Reported measurements

compound	unit cell (measured)
Cr7Se8 (monoclinic, F2/m setting)	a = 12.67 Å, b = 7.37 Å, c = 11.98 Å
La0.8Sr0.2Ga0.8Mg0.2O3 (Pm-3m, cubic)	a = 3.911 Å
Ce(HPO4)2 (powder, triclinic cell)	a = 13.594 Å, b = 8.466 Å, c = 8.971 Å
Al2BeO4 (chrysoberyl)	a = 5.48 Å, b = 4.43 Å, c = 9.41 Å
K3ZrF7 (cubic, (NH4)3ZrF7 type)	a = 8.951 Å
Mn0.895Rh0.105 (Fm-3m, γ-Mn (fcc), quenched from 900-1200 °C)	a = 3.784 Å
CoP (MnP type (B31), Pbnm setting)	a = 5.599 Å, b = 5.076 Å, c = 3.281 Å
Ca14GaAs11 (tetragonal, 298 K)	a = 15.642 Å, c = 21.175 Å